Reported measurements

MnP (Pnma, ferromagnetic between 47 and 291 K) | measured | Curie temperature 291 K
Eu2CrSbO7 | measured | Curie temperature 4 K
La0.67Ba0.22Sr0.11Mn0.7Fe0.3O3 (Pnma, orthorhombic perovskite) | measured | Curie temperature 80 K
KFe(Fe(CN)6) (soluble Prussian blue) | measured | Curie temperature 5.5 K
Ho (P63/mmc, hcp, conical ferromagnet to helical antiferromagnet) | measured | Curie temperature 19 K
Er (transition to conical ferromagnetic structure, from a magnetically ordered phase) | measured | Curie temperature 20 K
K2CuCl4(H2O)2 | measured | Curie temperature 0.877 K
Ni3Fe (fcc) | measured | Curie temperature 890 K
Sm1.5Gd0.5Fe16CoN2.9 (R-3m, powder, Th2Zn17 type) | measured | Curie temperature 881 K
Ag0.5In0.5Cr2Se4 | measured | Curie temperature 50 K
Dy (P63/mmc, hcp, helical to ferromagnetic transition) | measured | Curie temperature 85 K
Tm (antiferromagnetic above this, up to the Néel temperature) | measured | Curie temperature 32 K
EuLu2O4 | measured | Curie temperature 7.5 K
Sm3Fe5O12 (Ia-3d, garnet) | measured | Curie temperature 580 K
Fe (electromagnetic soft iron) | measured | Curie temperature 1043 K
Fe7Se8 (ordered NiAs type) | measured | Curie temperature 425 K
Mn2VGa (Fm-3m, L21) | measured | Curie temperature 783 K
NpFe2 (Fd-3m, C15 Laves (MgCu2 type)) | measured | Curie temperature 500 K
Pr0.65Sr0.35MnO3 (polycrystal, bulk) | measured | Curie temperature 295 K
PuAs (Fm-3m, NaCl type) | measured | Curie temperature 129 K
Fe4N (γ') | measured | Curie temperature 769 K
Mn3Ge (ε, high-temperature phase, weakly ferromagnetic, non-collinear) | measured | Curie temperature 365 K
YFe6Al6 (I4/mmm, ThMn12 type) | measured | Curie temperature 330 K
Ca2CrWO6 (perovskite) | measured | Curie temperature 160 K